Laboratory data

## Be (Im-3m, β, bcc W type, high-temperature phase, stable above 1523 K)
Measured results
unit cell: a = 2.552 Å

## Yb (Im-3m, β, bcc (W type), phase stable above 1005 K)
Measured results
unit cell: a = 4.44 Å

## La32.66Fe11S60 (monoclinic)
Measured results
unit cell: a = 16.545 Å, b = 10.845 Å, c = 13.983 Å

## NaMo4O6 (tetragonal NaMo4O6 type, repeat distance along the Mo chains)
Measured results
unit cell: c = 2.86 Å

## Mg2SiO4 (Fd-3m, γ (spinel))
Measured results
unit cell: a = 8.06 Å

## TiN (film, deposited at 350 C on steel)
Measured results
unit cell: a = 4.256 Å

## Be12Mo (tetragonal)
Measured results
unit cell: a = 7.271 Å, c = 4.234 Å

## CsSnI3 (orthorhombic perovskite, 300 K)
Measured results
unit cell: a = 8.688 Å, b = 12.377 Å, c = 8.638 Å

## CsGaSe2 (CsGaSe2-I (high temperature), KFeS2 type)
Measured results
unit cell: a = 7.651 Å, b = 12.555 Å, c = 6.179 Å

## Mo3Al2C (P4132, polycrystal, β-Mn type, synthesized at 4 GPa, measured at ambient pressure)
Measured results
unit cell: a = 6.862 Å

## Ta3B2 (tetragonal)
Measured results
unit cell: a = 6.184 Å

## CsBF4 (BaSO4 type)
Measured results
unit cell: c = 7.7 Å

## Y2Br3 (Gd2Cl3 type, possibly impurity stabilised)
Measured results
unit cell: a = 16.463 Å, b = 3.898 Å, c = 10.695 Å

## SmVO3 (orthorhombic)
Measured results
unit cell: a = 5.371 Å, b = 5.625 Å, c = 7.693 Å

## Ho5B2C7
Measured results
unit cell: c = 12.145 Å

## N2 (α, cubic)
Measured results
unit cell: a = 5.67 Å